Al0.25Ga0.25In0.5P ($E_g$ = 2.25 eV) is a semiconductor.

Take the band gap of GaSe to be 2.05 eV.

The valence and conduction bands of Ga₂S₃ are separated by around 2.84 eV.

UNi₂Ga is metallic, so its band gap is 0 eV.